Values from experiment

Measurements on CaTiO3 (perovskite, isotropic average from elastic moduli, 298 K) yield a longitudinal speed of sound of 8.84 km/s.
Measurements on Ge (along [111]) yield a longitudinal speed of sound of 5.5 km/s.
By experiment, one obtains for BaSO4 (barite) a longitudinal speed of sound of 4.29 km/s.
By experiment, one obtains for KAl2(AlSi3O10)(OH)2 (muscovite) a longitudinal speed of sound of 5.8 km/s.
By experiment, one obtains for LiNbO3 (propagation along z, along c) a longitudinal speed of sound of 7.3306 km/s.
By experiment, one obtains for BaTiO3 (density 5.5 g/cm3) a longitudinal speed of sound of 5.65 km/s.
By experiment, one obtains for Te (class 32, along [100]) a longitudinal speed of sound of 2.2 km/s.
Measurements on Na0.76Ca0.24Al1.24Si2.76O8 (plagioclase, along [011]) yield a longitudinal speed of sound of 6.32 km/s.
Measurements on InAs (F-43m, 2.4e+17 carriers per cm³, zincblende, along [110], 77 K) yield a longitudinal speed of sound of 4.41 km/s.
By experiment, one obtains for BaF2 (along [111], 298 K) a longitudinal speed of sound of 4.26 km/s.
By experiment, one obtains for B (ceramic) a longitudinal speed of sound of 14.2 km/s.
Measurements on Ni yield a longitudinal speed of sound of 5.83 km/s.
By experiment, one obtains for CaO (298 K) a longitudinal speed of sound of 8.12 km/s.
Measurements on (Mn0.06Fe0.74Mg0.13Ca0.07)3Al2Si3O12 (Ia-3d, garnet, along [100]) yield a longitudinal speed of sound of 8.36 km/s.
By experiment, one obtains for NaAlSi3O8 (Na-feldspar) a longitudinal speed of sound of 5.9 km/s.
Measurements on ZnO (hexagonal, along c, 293 K) yield a longitudinal speed of sound of 6.3 km/s.